Reported measurements

TiB2 (hexagonal) by measurement -> Vickers hardness 3370 kgf/mm²